Band gap
- Al2Cu: 0 eV
- Cu0.8Ni0.2: 0 eV
- CuZn: 0 eV
- LaOCuS: 3.1 eV